KCl (Fm-3m, NaCl structure, 283 K) was studied experimentally, and its linear thermal expansion coefficient equals 36.9 10⁻⁶/K. CuInTe2 (I-42d, chalcopyrite, 293 to 673 K) was studied experimentally, and its linear thermal expansion coefficient equals 8.81 10⁻⁶/K. As measured, BaCe0.8Y0.2O3 (perovskite, oxygen-deficient (O3-delta), in air, 373 to 1173 K) is found to have a linear thermal expansion coefficient of 11.6 10⁻⁶/K. As measured, Mo (700 K) is found to have a linear thermal expansion coefficient of 5.5 10⁻⁶/K. As measured, Au (20 K) is found to have a linear thermal expansion coefficient of 2.1 10⁻⁶/K. Pd (75 K) was studied experimentally, and its linear thermal expansion coefficient equals 6.21 10⁻⁶/K. AgGaTe2 was studied experimentally, and its linear thermal expansion coefficient equals 4.2 10⁻⁶/K. As measured, PbF2 (Fm-3m, β, 300 K) is found to have a linear thermal expansion coefficient of 29 10⁻⁶/K. As measured, AlN (ceramic, sintered substrate with a few % sintering aid) is found to have a linear thermal expansion coefficient of 4.4 10⁻⁶/K. As measured, AlN (300 K) is found to have a linear thermal expansion coefficient of 2.56 10⁻⁶/K. As measured, Cu (approximate rounded engineering value) is found to have a linear thermal expansion coefficient of 16.7 10⁻⁶/K. As measured, Y3Al5O12 (garnet, doped with 0.725 wt% Nd3+) is found to have a linear thermal expansion coefficient of 7 10⁻⁶/K. La0.6Nd0.4MgAl11O19 (ceramic, highest value) was studied experimentally, and its linear thermal expansion coefficient equals 10.53 10⁻⁶/K. As measured, NbC is found to have a linear thermal expansion coefficient of 7.38 10⁻⁶/K. CaAl4O7 (473 K) was studied experimentally, and its linear thermal expansion coefficient equals 1.4 10⁻⁶/K. As measured, AlN (ceramic, 298 to 473 K) is found to have a linear thermal expansion coefficient of 3.7 10⁻⁶/K. W (approximate value, wire) was studied experimentally, and its linear thermal expansion coefficient equals 5 10⁻⁶/K. As measured, Ag0.964Sb0.036 (well-annealed alloy, 4 wt% Sb, provisional, 400 K) is found to have a linear thermal expansion coefficient of 20.5 10⁻⁶/K. Ga (orthorhombic, along b) was studied experimentally, and its linear thermal expansion coefficient equals 11.3 10⁻⁶/K. Mg (along c, 600 K) was studied experimentally, and its linear thermal expansion coefficient equals 29 10⁻⁶/K. TiB2 (particulate, typical value) was studied experimentally, and its linear thermal expansion coefficient equals 8.1 10⁻⁶/K. As measured, Al2O3 (R-3c, sapphire) is found to have a linear thermal expansion coefficient of 5.6 10⁻⁶/K. As measured, Sc2(WO4)3 (mean linear, anisotropic compound, 73 to 873 K) is found to have a linear thermal expansion coefficient of -1.4 10⁻⁶/K. As measured, Y4Al2O9 (303 to 1273 K) is found to have a linear thermal expansion coefficient of 7.37 10⁻⁶/K. As measured, KCl (20 K) is found to have a linear thermal expansion coefficient of 0.72 10⁻⁶/K. As measured, Ca6Th4(SiO4)6O2 (along c, 298 K) is found to have a linear thermal expansion coefficient of 5.2 10⁻⁶/K. As measured, Al2O3 (ceramic, 99.8% alumina, commercial grade, 298 to 473 K) is found to have a linear thermal expansion coefficient of 6.7 10⁻⁶/K. Hf (400 K) was studied experimentally, and its linear thermal expansion coefficient equals 6.2 10⁻⁶/K. Ba2FeMoO6 (perovskite, oxygen-deficient, in H2, 873 to 1173 K) was studied experimentally, and its linear thermal expansion coefficient equals 14.3 10⁻⁶/K. Al2SiO5 (P-1, kyanite, principal strain component, triclinic crystal, along principal axis 27 deg from b, 298 to 1073 K) was studied experimentally, and its linear thermal expansion coefficient equals 6 10⁻⁶/K. SiC (ceramic, commercial sintered, density 3.10 g/cm3, 298 to 1273 K) was studied experimentally, and its linear thermal expansion coefficient equals 4 10⁻⁶/K. As measured, MgO (Fm-3m, polycrystal, periclase, 293 to 1273 K) is found to have a linear thermal expansion coefficient of 14 10⁻⁶/K.